Measured properties

Q: What linear thermal expansion coefficient has been measured for As (along c, 298 K)?
A: 43.2 10⁻⁶/K.

Q: What linear thermal expansion coefficient has been measured for Ge (573 to 923 K)?
A: 6.6 10⁻⁶/K.